Experimental results

## Zr
Measured results
shear modulus: 34.34 GPa